Experimental results

composition, source, melting point [°C]
Pd0.6Ag0.4 (solidus), measured, 1338
SrBr2(H2O)6, measured, 89
"TiP (incongruent, peritectic)", measured, 1990
"Cs2CdP2Se6 (monoclinic, congruent)", measured, 773